Laboratory data

Q: What unit cell has been measured for MgSO4 (orthorhombic)?
A: a = 5.182 Å, b = 7.893 Å, c = 6.506 Å.

Q: What unit cell has been measured for Th (Fm-3m, alpha, fcc, Cu type, van Arkel-de Boer metal, 298 K)?
A: a = 5.085 Å.

Task: give the experimental result for FeSb (P63/mmc, NiAs type).
Answer: unit cell a = 4.122 Å, c = 5.163 Å

Q: What unit cell has been measured for Ag7SnS5I (cubic)?
A: a = 10.823 Å.

Task: give the experimental result for Ga (one-face-centered orthorhombic, 293 K).
Answer: unit cell a = 4.526 Å, b = 4.52 Å, c = 7.66 Å

Task: give the experimental result for Cu2Pb2(SeO4)(SeO3)(OH)4 (schmiederite, monoclinic).
Answer: unit cell c = 9.396 Å

Task: give the experimental result for Al1.5HfZn0.5 (Fd-3m, Cu2Mg type).
Answer: unit cell a = 7.414 Å

Q: What unit cell has been measured for HoTiO3 (powder, orthorhombic, Pbnm, 298 K)?
A: a = 5.347 Å, b = 5.672 Å, c = 7.621 Å.

Task: give the experimental result for (NH4)2BaFe(NO2)6 (J2_1 or related).
Answer: unit cell a = 10.52 Å

Task: give the experimental result for Mg2BP2O7(OH)3 (triclinic).
Answer: unit cell a = 6.452 Å, b = 6.455 Å, c = 8.36 Å

Task: give the experimental result for S (α).
Answer: unit cell a = 10.46 Å, b = 12.88 Å, c = 24.48 Å

Q: What unit cell has been measured for ZnO (P63mc, film, wurtzite)?
A: a = 3.239 Å, c = 5.189 Å.

Q: What unit cell has been measured for Nb6C5 (monoclinic, carbon-ordered)?
A: a = 5.46 Å, b = 9.458 Å, c = 5.46 Å.

Q: What unit cell has been measured for Sn (Fd-3m, diamond, gray tin)?
A: a = 6.46 Å.

Q: What unit cell has been measured for Al70Pd20Mn10 (2/1 cubic approximant, nominal sample composition, annealed at 800 C)?
A: a = 20.3 Å.

Q: What unit cell has been measured for Th (Im-3m, β, bcc, α-Fe type, high-temperature phase, above 1400 C)?
A: a = 4.11 Å.

Task: give the experimental result for N (β, hexagonal, 35 K).
Answer: unit cell a = 4.039 Å, c = 6.67 Å

Task: give the experimental result for Bi4(Ti0.95Fe0.05)3O12 (ceramic, orthorhombic).
Answer: unit cell a = 5.44 Å, b = 5.415 Å, c = 32.827 Å

Q: What unit cell has been measured for K2NbF7?
A: a = 5.846 Å, b = 12.693 Å, c = 8.515 Å.

Q: What unit cell has been measured for VO2 (monoclinic VO2(M), below the 68 C transition)?
A: a = 5.752 Å, b = 4.538 Å, c = 5.38 Å.

Q: What unit cell has been measured for Ca2Mn2O5 (orthorhombic, oxygen-vacancy-ordered perovskite)?
A: a = 5.432 Å, b = 10.242 Å, c = 3.742 Å.

Task: give the experimental result for KC8 (stage-1 graphite intercalate, pseudohexagonal orthorhombic cell).
Answer: unit cell a = 4.92 Å, b = 8.51 Å, c = 21.4 Å

Task: give the experimental result for TiCu4 (Au4Zr type).
Answer: unit cell b = 4.342 Å

Task: give the experimental result for PuSb (Fm-3m, NaCl type).
Answer: unit cell a = 6.225 Å